Values from experiment

- TeO2 (tetragonal 422, along c, 298 K): static permittivity (lab-measured) 25
- Be3Al2Si6O18 (beryl, at about 100 Hz, along c): static permittivity (lab-measured) 6.31
- ZnS (P63mc, α, wurtzite, along c): static permittivity (lab-measured) 8.4
- SiO2 (amorphous, fused quartz, same at 1 MHz, 100 MHz and 10 GHz): static permittivity (lab-measured) 3.78
- KH2PO4 (at 100 kHz, along a, 298 K): static permittivity (lab-measured) 43
- Bi(Co0.45Ti0.45Fe0.10)O3 (ceramic, at 1 MHz, orthorhombic, sintered pellet, 298 K): static permittivity (lab-measured) 379.5
- Ba4(Sm0.7Nd0.3)9.33Ti18O54 (ceramic, at 3.9 GHz): static permittivity (lab-measured) 81
- La2Hf2O7 (Fd-3m, film, pyrochlore, approximate, 25 nm epitaxial film on Si(001), high frequency, 298 K): static permittivity (lab-measured) 22
- SrTiO3 (film, at 1 MHz, under dc bias field of about 19 kV/cm, on LaAlO3, approximate, 77 K): static permittivity (lab-measured) 1300
- Nb2O5 (along a): static permittivity (lab-measured) 50
- Mg4Nb2O9 (ceramic, microwave frequency): static permittivity (lab-measured) 11
- CaZrO3 (ceramic, at 1.6 kHz, 293 K): static permittivity (lab-measured) 32
- MgO (microwave frequency): static permittivity (lab-measured) 9.8
- KH2PO4 (clamped, in the basal plane): static permittivity (lab-measured) 42
- SiO2 (quartz, 298 K): static permittivity (lab-measured) 5
- ((K0.49Na0.49Li0.02)(Nb0.72Sb0.03Ta0.25)O3)0.99(CaZrO3)0.01 (ceramic, 001-textured, F001 82%): static permittivity (lab-measured) 1814
- Na0.65Ca0.35Al1.35Si2.65O8 (plagioclase, radio frequencies, natural mineral): static permittivity (lab-measured) 6.2
- TiO2 (film): static permittivity (lab-measured) 30
- GaP (table mostly at 300 K): static permittivity (lab-measured) 10.7
- BaTiO3 (in the basal plane): static permittivity (lab-measured) 2000
- C (Fd-3m, diamond, microwave, hundreds of MHz to tens of GHz): static permittivity (lab-measured) 5.7
- La0.5Ca0.5Mg0.25Ti0.75O3 (ceramic, microwave frequency): static permittivity (lab-measured) 43
- ZrSiO4 (I41/amd, zircon, at 100 MHz, along c, 293 K): static permittivity (lab-measured) 12
- ZnTe (ZnS structure): static permittivity (lab-measured) 9.86
- Pb(Sn0.56Ti0.44)O3 (ceramic, perovskite, low-density ceramic near morphotropic phase boundary): static permittivity (lab-measured) 1200
- CdS (P63mc, wurtzite, from oscillator fit to reflectivity, in the basal plane, 290 K): static permittivity (lab-measured) 8.4
- GaAs (at 10 GHz): static permittivity (lab-measured) 12.85
- TiO2 (film, high-k gate dielectric): static permittivity (lab-measured) 60
- Sb2O4 (Pna21, at about 2 MHz): static permittivity (lab-measured) 10.1
- ZnTe: static permittivity (lab-measured) 9.9
- LiTaO3 (real part, pyroelectric detector material): static permittivity (lab-measured) 46
- Sr0.8La0.2Fe11.8Co0.2O19 (ceramic, M-type hexaferrite, microwave frequency, crystallites aligned along c): static permittivity (lab-measured) 25